Researchers measured V2C (α, orthorhombic) and found that its unit cell is b = 5.742 Å.
Researchers measured Cr4B (D1f, orthorhombic) and found that its unit cell is a = 4.262 Å, b = 7.382 Å, c = 14.71 Å.
When BaNi2(PO4)2 (R-3, 4.2 K) is measured, the unit cell is a = 4.81 Å, c = 23.22 Å.
When K2(UO2)2(Si2O5)3(H2O)4 (weeksite) is measured, the unit cell is a = 14.26 Å, b = 35.88 Å, c = 14.2 Å.
Researchers measured Pb5(AsO4)3Cl (P63/m, mimetite) and found that its unit cell is a = 10.212 Å, c = 7.419 Å.
Researchers measured FePt (P4/mmm, polycrystal, L1_0, phase in Fe65Pt15Zr3B17 ribbon annealed at 700 C) and found that its unit cell is a = 3.852 Å, c = 3.715 Å.
When Cd10(PO4)6Br2 (apatite, incommensurately modulated superstructure cell) is measured, the unit cell is a = 16.932 Å, c = 6.451 Å.
Researchers measured TaS2 (P-3m1, α, CdI2 type (C6)) and found that its unit cell is a = 3.346 Å, c = 5.86 Å.
Researchers measured LaFe2Si2 (I4/mmm) and found that its unit cell is a = 4.042 Å, c = 10.14 Å.
When Nd2(SO4)3 (monoclinic, B2/b setting, unique axis c) is measured, the unit cell is a = 21.72 Å, b = 6.904 Å, c = 6.673 Å.
When Er3Ni13B2 (P6/mmm, 298 K) is measured, the unit cell is c = 10.9 Å.
Researchers measured SrAl12O19 (P63/mmc, magnetoplumbite, along a) and found that its unit cell is a = 5.568 Å.